Experimental results

FeSiF6(H2O)6 (for O-H) by measurement -> bond length 0.92 Å
CuRh2S4 (Fd-3m, cuprorhodsite, octahedral site, for Rh-S) by measurement -> bond length 2.362 Å
Li2Se (Fm-3m, fluorite structure, for Li-Se) by measurement -> bond length 2.59 Å
OsO2 (rutile type, other two of the six M-X bonds, for Os-O) by measurement -> bond length 1.962 Å